Reported measurements

Researchers measured InP (film, 1e+16 carriers per cm³, n-type, unintentionally doped, MBE epitaxial layer, 300 K) and found that its electron mobility is 3100 cm²/(V s).
When GaAs (ZnS type) is measured, the electron mobility is 8500 cm²/(V s).
When Si (450 K) is measured, the electron mobility is 400 cm²/(V s).
Researchers measured Si (2e+18 carriers per cm³, n-type, As-doped) and found that its electron mobility is 220 cm²/(V s).